Measured properties

TiC (ceramic, 298 K) was studied experimentally, and its thermal conductivity equals 25 W/(m K).
As measured, UN (face-centered cubic, average over temperature range, 473 to 1273 K) is found to have a thermal conductivity of 21 W/(m K).
As measured, AlN is found to have a thermal conductivity of 180 W/(m K).
As measured, Ca (298 K) is found to have a thermal conductivity of 203 W/(m K).
Cu (at 0 or 20 C, rounded) was studied experimentally, and its thermal conductivity equals 387 W/(m K).
B2O3 (amorphous, 298 K) was studied experimentally, and its thermal conductivity equals 0.52 W/(m K).
As measured, Ho (polycrystal, 150 K) is found to have a thermal conductivity of 14 W/(m K).
As measured, CaCO3 (R-3c, calcite, in the basal plane, 83 K) is found to have a thermal conductivity of 17 W/(m K).
Ni0.889Cr0.111 (90 Ni, 10 Cr, taken as weight percent, 473 K) was studied experimentally, and its thermal conductivity equals 21 W/(m K).
As measured, ZrO2 (1523 K) is found to have a thermal conductivity of 2.1 W/(m K).
As measured, TiO2 (at theoretical density, 1273 K) is found to have a thermal conductivity of 3.3 W/(m K).
As measured, GaAs is found to have a thermal conductivity of 52 W/(m K).